Reported measurements

Tl (P63/mmc, alpha, hcp, adiabatic, 295 K) by measurement -> elastic constant C12 35.4 GPa
Ni3Al by measurement -> elastic constant C12 149 GPa